By experiment, one obtains for ZnTe (for Zn, 1060 to 1220 K) an activation energy of diffusion of 183 kJ/mol.
Measurements on Pd (fcc, for Pd, 1323 to 1773 K) yield an activation energy of diffusion of 266.3 kJ/mol.